Reported measurements

Tb (P63/mmc, α, hcp) | measured | thermal conductivity 14 W/(m K)
Al2O3 (ceramic, 99.5% Al2O3 substrate, 373 K) | measured | thermal conductivity 25.5 W/(m K)
SrO (cubic, 1373 K) | measured | thermal conductivity 2 W/(m K)
Sn (normal state; typical value, depends on purity and specimen size, 1 K) | measured | thermal conductivity 7000 W/(m K)
Eu0.2Yb0.2Ca0.6Mg2Bi2 (P-3m1, CaAl2Si2 type, p-type, total, 873 K) | measured | thermal conductivity 0.9 W/(m K)
Sm3Au3Sb4 (I-43d, Y3Au3Sb4 type, lattice part, lowest value) | measured | thermal conductivity 1.5 W/(m K)
Fe3O4 (magnetite, average of literature measurements, mostly 20-35 C, 298 K) | measured | thermal conductivity 6.5 W/(m K)
Pt (290 K) | measured | thermal conductivity 69.3 W/(m K)